Reported measurements

- Cu0.64Y3Sn1.09S7 (hexagonal, calculated from X-ray cell): density (experimental) 4.374 g/cm³
- Sr(Ca0.33Ta0.67)O3 (perovskite-type): density (experimental) 6.588 g/cm³
- Y3Fe5O12 (garnet): density (experimental) 5.13 g/cm³
- MgSiO3 (orthopyroxene): density (experimental) 3.198 g/cm³
- RhSi (P213, cubic): density (experimental) 8.51 g/cm³
- Li2CdGeSe4 (orthorhombic): density (experimental) 4.357 g/cm³
- Fe3(SO4)4(H2O)14 (roemerite): density (experimental) 2.1 g/cm³
- CaSn(BO3)2 (R-3, nordenskiöldine, dolomite type, calculated from X-ray cell): density (experimental) 4.22 g/cm³